Values from experiment

According to lab measurements, KAl0.903B0.097Si3O8 (sanidine, bulk synthesis composition) has a monoclinic angle β of 116.01 °.

According to lab measurements, W20O58 (monoclinic) has a monoclinic angle β of 94.72 °.

According to lab measurements, Th3N4 (β, monoclinic, metastable phase) has a monoclinic angle β of 90.71 °.

In the laboratory, KMg3Si3AlO10F2 (fluorphlogopite, synthetic, minor Na and OH) shows a monoclinic angle β of 100.07 °.

In the laboratory, Fe7S8 (monoclinic pyrrhotite) shows a monoclinic angle β of 117.3 °.

In the laboratory, Ag3Pb6Sb11S24 (ramdohrite) shows a monoclinic angle β of 90.28 °.

According to lab measurements, SrMn8O16 (strontiomelane, natural sample) has a monoclinic angle β of 90.64 °.

In the laboratory, In2Te5 shows a monoclinic angle β of 92.05 °.

According to lab measurements, (NH4)2Ni(BeF4)2(H2O)6 (H4_4 ((NH4)2Mg(SO4)2(H2O)6 type)) has a monoclinic angle β of 106.7 °.

According to lab measurements, Rb4P4O12Te(OH)6(H2O)2 has a monoclinic angle β of 99.16 °.

In the laboratory, Na2Cu2TeO6 shows a monoclinic angle β of 113.74 °.

In the laboratory, K2GeTe4 (monoclinic) shows a monoclinic angle β of 104.8 °.